CrO2 (P42/mnm, rutile, four equatorial bonds of octahedron, for Cr-O) | experimental | bond length 1.9 Å
Yb2SiO5 (RE Oxy B type, mean over 7-coordinated Yb site, for Yb-O) | experimental | bond length 2.3 Å
(Cl3PNPCl3)(VOCl4) (Pbca, for V-O) | experimental | bond length 1.6 Å
KH2PO4 (hydrogen-bond donor-acceptor distance, for O-O) | experimental | bond length 2.5 Å
Eu (Im-3m, bcc, for Eu-Eu, 298 K) | experimental | bond length 4 Å
La1.9Bi0.1Cu0.5Mn1.5O6 (Pnma, powder, orthorhombic perovskite, Mn(Cu)-O2 longer, mixed Mn/Cu site, for Mn-O, 298 K) | experimental | bond length 2 Å
P (amorphous, for P-P) | experimental | bond length 2.2 Å
Th(NO3)4(H2O)5 (water-nitrate bond with O...O 2.95 A, angle 174 deg, for O-H) | experimental | bond length 0.96 Å
(NO)2Sc(NO3)5 (to monodentate nitrate, for Sc-O) | experimental | bond length 2.2 Å
P (violet (Hittorf's), for P-P) | experimental | bond length 2.2 Å
LaMnO3 (orthorhombically distorted perovskite, shortest of three Jahn-Teller-split distances, for Mn-O) | experimental | bond length 1.9 Å
MgO (for Mg-O) | experimental | bond length 2.1 Å
MoO3(H2O)2 (monoclinic, shortest (terminal) of six Mo-O distances, average over Mo sites, for Mo-O) | experimental | bond length 1.7 Å
Be (Im-3m, β, bcc, for Be-Be, 1523 K) | experimental | bond length 2.2 Å
K5HMo7O22(O2)2(H2O)6 (within peroxo ligand, for O-O) | experimental | bond length 1.4 Å
NaBr (Fm-3m, rocksalt, for Na-Br) | experimental | bond length 3 Å
KSnF3(H2O)0.5 (mean over 4-coordinate Sn(II), for Sn-F) | experimental | bond length 2.1 Å
CaZn2P2 (P-3m1, CaAl2Si2 type, for Ca-P) | experimental | bond length 2.9 Å
LiH (for Li-H) | experimental | bond length 2 Å
Sr3B2O6 (rhombohedral, average over eight-coordinate Sr site, for Sr-O) | experimental | bond length 2.6 Å
Na6Si12O27 (mean over octahedral Si site, for Si-O, 298 K) | experimental | bond length 1.8 Å
MgSO4(H2O)4 (water H2O(1), second H, for O-H) | experimental | bond length 0.95 Å
Si (tetrahedral structure, for Si-Si) | experimental | bond length 2.4 Å
ZrP (Fm-3m, NaCl type, for Zr-P) | experimental | bond length 2.6 Å
Ag2F (for Ag-F) | experimental | bond length 2.5 Å
RbMnF4 (long equatorial bond, second Mn site, for Mn-F, 9.6 K) | experimental | bond length 2.1 Å
SiO2 (amorphous, film, thermal oxide on silicon, for Si-O) | experimental | bond length 1.6 Å
AlN (P63mc, wurtzite, bond along c axis, for Al-N, along c) | experimental | bond length 1.9 Å
CaPO3F(H2O)2 (P-1, to O(1) site, for P-O) | experimental | bond length 1.5 Å
Mg3Si4O10(OH)2 (P-1, talc, mean of six, M1 site, for Mg-O) | experimental | bond length 2.1 Å
Mg2SiO4 (olivine, average distance, for Mg-O) | experimental | bond length 2.1 Å
PbO2 (for Pb-O) | experimental | bond length 2.2 Å